Y2O3 (film) by measurement -> static permittivity 16
TiO2 (powder, rutile, average over directions) by measurement -> static permittivity 114
ZnO (P63mc, wurtzite) by measurement -> static permittivity 8.1
CuCl (F-43m, zincblende, clamped (constant strain)) by measurement -> static permittivity 7.7
BaSO4 (barite, radio frequencies, natural mineral, along b) by measurement -> static permittivity 12.31
CaCO3 (1 to 10 kHz, in the basal plane, 293 K) by measurement -> static permittivity 8.5
CaBi3.75Nd0.25Ti4O15 (at 1 kHz) by measurement -> static permittivity 159
Ba0.85Ca0.15Ti0.9Zr0.1O3 (ceramic, with 0.3 wt% Li2CO3 added) by measurement -> static permittivity 2250
CuInSe2 (in the basal plane) by measurement -> static permittivity 16
Al2O3 (ceramic, α, at 10 MHz, second 99.5% pure grade, bulk density 3.87 g/cm3, 298 K) by measurement -> static permittivity 9.58
GaP (F-43m, zincblende, low-frequency) by measurement -> static permittivity 11
Li2CO3 (at 166 kHz) by measurement -> static permittivity 4.9
K0.5Na0.5Mn0.005Nb0.995O3 (at 1 kHz) by measurement -> static permittivity 330
Mg2Al4Si5O18 (ceramic, cordierite, at 1 kHz, sintered body of density 2.3 g/cm3, 0-1% water absorption, 298 K) by measurement -> static permittivity 5.3
Ca4Ta2O9 (ceramic, at microwave frequency) by measurement -> static permittivity 22
TiO2 (film, reactively sputtered) by measurement -> static permittivity 60